Measured properties

In the laboratory, SnS (indirect, E parallel to b, along b, 300 K) shows an optical gap of 1.09 eV. According to lab measurements, SnS2 (film, hexagonal) has an optical gap of 2.44 eV. In the laboratory, HfO2 (amorphous, film, ion-beam sputtered, annealed in air at 250 C, transmittance and reflectance fit) shows an optical gap of 5.15 eV. In the laboratory, ZnO (optical absorption, 300 K) shows an optical gap of 3.3 eV. According to lab measurements, Si0.959H0.041 (film, E04 (energy where absorption is 10^4 cm-1), hydrogenated microcrystalline film, grains about 6 nm, optical transmission, 298 K) has an optical gap of 2.01 eV. According to lab measurements, Li2WO4 (direct-transition Tauc fit, Kubelka-Munk Tauc plot) has an optical gap of 4.1 eV. According to lab measurements, C (Fd-3m, diamond) has an optical gap of 5.3 eV. According to lab measurements, Sb2S3 has an optical gap of 1.7 eV. According to lab measurements, CdO (Fm-3m, film, rock salt, direct, screen-printed nanocrystalline thick film, optical transmission) has an optical gap of 2.53 eV. According to lab measurements, Si0.93Ge0.07 (amorphous, film, hydrogenated alloy) has an optical gap of 1.62 eV. In the laboratory, SnO (amorphous, film, direct allowed Tauc fit, sol-gel spin coated at 1500 rpm, Burstein-Moss widened, Tauc plot) shows an optical gap of 2.97 eV. In the laboratory, TiO2 (amorphous, film, as-deposited, sputtered, optical absorption edge) shows an optical gap of 3.65 eV. In the laboratory, TiO2 (film, deposited at 250 °C, optical transmission and reflection) shows an optical gap of 3.53 eV. In the laboratory, B (R-3m, beta-rhombohedral, from maximum slope, impure sample, photoconductivity edge, along [101]) shows an optical gap of 1.41 eV. According to lab measurements, Sn2S3 (film, orthorhombic, direct, p-type, chemical bath deposited, annealed with sulfur at 450 C) has an optical gap of 1.75 eV. In the laboratory, Cu2Se (optical) shows an optical gap of 1.23 eV. According to lab measurements, Tb2O3 (Ia-3, film, C-form, UV absorption edge, 298 K) has an optical gap of 4.77 eV. In the laboratory, AgBr (indirect exciton gap, 4.2 K) shows an optical gap of 2.68 eV. In the laboratory, GaAs (amorphous, film, MBE deposited, As/Ga = 1, approximate) shows an optical gap of 1.0 eV. According to lab measurements, HfO2 (film, ellipsometry) has an optical gap of 5.5 eV. In the laboratory, CdTe (film, electrodeposited on (Cd-Zn)S, CdCl2 heat-treated, approximate, absorption) shows an optical gap of 1.5 eV. According to lab measurements, CdS (film, buffer layer in solar cell, external quantum efficiency) has an optical gap of 2.5 eV. In the laboratory, ZnO (film, direct, undoped, UV-Vis Tauc plot) shows an optical gap of 3.34 eV. In the laboratory, Sb2Se3 (film, deposited at 450 C substrate temperature, transmission and reflection spectra) shows an optical gap of 1.21 eV.